Reported measurements

composition & method & magnetic order \\
\hline
Rb2Co0.5Ni0.5F4 & experiment & antiferromagnetic \\
Ni2(OH)3Cl (powder) & experiment & antiferromagnetic \\
Fe3W3N (η-carbide type) & experiment & ferromagnetic \\
Ag0.33V2O5 (β, charge-ordered insulating ground state) & experiment & antiferromagnetic \\
TbRu2Si2 & experiment & antiferromagnetic \\
Gd1.5Y1.5Fe4.5Al0.5O12 (garnet) & experiment & ferrimagnetic \\
Ca3Ru2O7 (Cmc21, A-type, ferromagnetic bilayers coupled antiferromagnetically, zero field) & experiment & antiferromagnetic \\
Cu50Mn25Al25 (polycrystal, melt-spun ribbon) & experiment & ferromagnetic \\
MnO (B1) & experiment & antiferromagnetic \\
UAsTe & experiment & ferromagnetic \\
SmPd3S4 (polycrystal, NaPt3O4 type) & experiment & antiferromagnetic \\
AuMn (Pm-3m, CsCl type) & experiment & antiferromagnetic \\
ErRh4B4 (below reentrant transition to normal state) & experiment & ferromagnetic \\
Fe1.27Ti0.73O3 (R-3, cation-ordered) & experiment & ferrimagnetic \\
HoRh4B4 (tetragonal, moments parallel to c) & experiment & ferromagnetic \\
Mn0.925Mg0.075PS3 & experiment & antiferromagnetic \\
TmNi2Si2 & experiment & antiferromagnetic \\
GdFe2Ge2 (I4/mmm, polycrystal, ThCr2Si2 type, at low fields) & experiment & antiferromagnetic \\
CoCl2 (CdCl2 type) & experiment & antiferromagnetic \\
CoSiF6(H2O)6 (low-temperature modification, with weak ferromagnetism) & experiment & antiferromagnetic \\
Li3Ni2SbO6 (C2/m, polycrystal) & experiment & antiferromagnetic \\
Fe7S8 (pyrrhotine) & experiment & ferrimagnetic \\
Mn (α-Mn, noncollinear) & experiment & antiferromagnetic \\
TbCrO3 (Pnma) & experiment & antiferromagnetic \\
Pd2F6 (R-3, LiSbF6 type) & experiment & ferromagnetic \\
YbPd (Pm-3m, polycrystal, CsCl-type) & experiment & antiferromagnetic \\
Fe3N (ε, 298 K) & experiment & ferromagnetic \\
CrVO4 (CrVO4 type) & experiment & antiferromagnetic \\
Ru2MnGe (type II fcc antiferromagnetic structure) & experiment & antiferromagnetic \\
Ho3Ga5O12 (Ia-3d, powder, garnet, six-sublattice, hyperfine-induced nuclear-electronic order, 0.04 K) & experiment & antiferromagnetic \\
K2NiF4 (perovskite) & experiment & antiferromagnetic \\
Fe4(Fe(CN)6)3 (powder, Prussian Blue, hydrate with 14-16 H2O per formula unit) & experiment & ferromagnetic \\